## AlSb (F-43m, zincblende, for Al-Sb)
Measured results
bond length: 2.64 Å

## Co8As3O16 (R-3m, cobalt aerugite, octahedral As(1), for As-O)
Measured results
bond length: 1.84 Å

## Ca2P4O12(H2O)4 (mean over all PO4 tetrahedra, for P-O)
Measured results
bond length: 1.543 Å

## Cs4Mg3F10 (mean, 11-coordinated Cs site I, for Cs-F)
Measured results
bond length: 3.22 Å